Measured properties

composition & method & refractive index \\
\hline
K3Ni(CN)3S(H2O) (at 589 nm, greatest principal value) & experiment & 1.6 \\
Al (at 248 nm) & experiment & 0.19 \\
Si3N4 (amorphous, film, at 632.8 nm, low-pressure CVD on oxidized Si) & experiment & 2 \\
Na2S2O6(H2O)2 (yellow light, greatest principal value) & experiment & 1.5 \\
Cu (at 600 nm) & experiment & 0.14 \\
Rb2SeO4 (at 589 nm, middle principal value, 298 K) & experiment & 1.6 \\
Mn2SiO4 (at 589 nm, tephroite, greatest principal value) & experiment & 1.8 \\
FeSO4(OH)(H2O)2 (at 589 nm, butlerite, least principal value) & experiment & 1.6 \\
NaF (at 589 nm, 293 K) & experiment & 1.3 \\
Ca4Al2Fe2O10 (brownmillerite) & experiment & 2 \\
GaAs (at 546 nm) & experiment & 4 \\
ZnS (at 5000 nm) & experiment & 2.3 \\
Co (at 589 nm) & experiment & 2 \\
K2(UO2)2V2O8(H2O)3 (at 589 nm, carnotite, greatest principal value) & experiment & 1.9 \\
AlP (F-43m, zincblende) & experiment & 3.1 \\
RbAl(SeO4)2(H2O)12 (at 589 nm, alum) & experiment & 1.5 \\
CoCO3 (at 589 nm, cobaltocalcite, in the basal plane) & experiment & 1.9 \\
CaB2O4(H2O)2 (at 589 nm, uralborite, greatest principal value) & experiment & 1.6 \\
Ag (at 750 nm, bulk metal) & experiment & 0.08 \\
CaCO3 (R-3c, at 630 nm, calcite, along c) & experiment & 1.5 \\
NH4H2AsO4 (in the basal plane) & experiment & 1.6 \\
Ti (film, at 632.8 nm, evaporated) & experiment & 3 \\
KCl (at 3400 nm) & experiment & 1.5 \\
Al2O3 (at 532 nm) & experiment & 1.8 \\